By experiment, one obtains for BaFe7Cr5O19 (polycrystal, M-type hexaferrite) a saturation magnetisation of 0.09 T.

By experiment, one obtains for Ni0.82Fe0.18 (Fm-3m, fcc, 0 K) a saturation magnetisation of 1.1 T.

By experiment, one obtains for CoFe2O4 (spinel, 298 K) a saturation magnetisation of 0.53 T.

By experiment, one obtains for Fe (low-temperature limit) a saturation magnetisation of 2.2 T.